Measured properties

Q: What exciton binding energy has been measured for GaN (P63mc, wurtzite, C exciton, low temperature)?
A: 26.8 meV.

Task: give the experimental result for ZnSe.
Answer: exciton binding energy 20.4 meV

Q: What exciton binding energy has been measured for ZnTe (free exciton)?
A: 13 meV.

Q: What exciton binding energy has been measured for Cu2O (n = 1 ground state)?
A: 150 meV.

Task: give the experimental result for GaN (hexagonal).
Answer: exciton binding energy 25 meV

Task: give the experimental result for GaSe (P-6m2, ε, direct exciton, approximate value, 4.2 K).
Answer: exciton binding energy 20 meV

Q: What exciton binding energy has been measured for GaN (film, A exciton, unstrained homoepitaxial layer)?
A: 25 meV.

Task: give the experimental result for ZnS.
Answer: exciton binding energy 34 meV

Q: What exciton binding energy has been measured for GaAs (4/3 of measured 1s-2s splitting)?
A: 4.2 meV.

Task: give the experimental result for ZnTe.
Answer: exciton binding energy 12 meV

Task: give the experimental result for WS2 (bulk, approximate).
Answer: exciton binding energy 50 meV

Q: What exciton binding energy has been measured for CdTe (free exciton, undoped bulk)?
A: 10 meV.

Q: What exciton binding energy has been measured for GaAs (1S ground state)?
A: 4.4 meV.

Task: give the experimental result for NaI (Frenkel exciton).
Answer: exciton binding energy 300 meV

Task: give the experimental result for ZnO (C exciton).
Answer: exciton binding energy 60 meV

Q: What exciton binding energy has been measured for CdSe (P63mc, wurtzite, 1s state)?
A: 17.5 meV.